Reported measurements

compound	unit cell (experimental)
Mg1.8Fe0.4Ti0.8O4 (Fd-3m, polycrystal, spinel, slowly cooled)	a = 8.44 Å
MgAl0.375Mn1.625O4 (spinel)	a = 8.33 Å
ZrO2 (tetragonal, phase stable above about 1000 C)	a = 5.07 Å, c = 5.16 Å
ZnAl2S4	a = 3.76 Å, c = 6.13 Å
Sb5O7I (high-temperature form of 8MC1, high-temperature phase, above the transition)	a = 6.73 Å, c = 51.1 Å
Ag	a = 4.07 Å
Eu2SiO5 (RE2[SiO4]O structure type A)	a = 9.14 Å, b = 7.05 Å, c = 6.79 Å
ScMnGe (ZrNiAl type)	a = 6.68 Å, c = 3.95 Å
PbFe6(SO4)4(OH)12 (plumbojarosite)	c = 33.67 Å
BaPuO3 (Pm-3m, powder, cubic perovskite)	a = 4.38 Å
Bi (R-3m, A7)	a = 4.53 Å, c = 11.8 Å
K2MnF4	c = 13.14 Å
EuTiO3 (perovskite)	a = 3.9 Å
Ag2CdSnSe4 (orthorhombic)	c = 6.98 Å
Li2CO3 (298 K)	a = 8.35 Å, b = 4.97 Å, c = 6.19 Å
NdMnO3 (monoclinic perovskite (M'), near-stoichiometric Mn3+ content)	a = 5.76 Å, b = 5.41 Å, c = 7.54 Å
KNbO3 (tetragonal, 543 K)	a = 4 Å, c = 4.06 Å
GaPO4 (alpha-quartz type, 298 K)	a = 4.9 Å, c = 11.05 Å
Al4(PO4)3(OH)3 (trolleite, monoclinic)	c = 7.18 Å
NaAl11O17 (P63/mmc, β-alumina)	a = 5.59 Å, c = 22.6 Å
Nb0.55Hf0.45 (cubic, quenched from 1000 C)	a = 3.38 Å
La2Ce2O7 (Fm-3m, disordered fluorite)	a = 5.57 Å
BaSc0.3Fe11.7O19 (film, magnetoplumbite, grown at 20 mTorr O2)	c = 23.29 Å
DyGa (TlI type, Amma setting)	a = 4.07 Å, b = 4.3 Å, c = 10.89 Å
Ga2.3Cu3.7Sc (1/1 approximant, Tsai-type)	a = 13.47 Å
InN (P63mc, wurtzite)	a = 3.54 Å, c = 5.74 Å
Mg1.9V3O8	a = 10.29 Å, b = 8.53 Å, c = 7.74 Å
(BaTiO3)0.9(InNbO4)0.1 (ceramic, tetragonal perovskite, 298 K)	a = 3.98 Å, c = 4.04 Å
SiP2 (SiP2(r), GeAs2 type)	a = 13.97 Å
KFeF3 (Pm-3m, cubic perovskite)	a = 4.12 Å
Nd2Pb(SiS4)2 (powder)	a = 8.94 Å, c = 26.49 Å
Rh2P (cubic)	a = 5.5 Å